Ge (acceptor, for Au, 77 to 400 K) | measured | defect level below the conduction band 0.21 eV
Si (for As) | measured | defect level below the conduction band 0.054 eV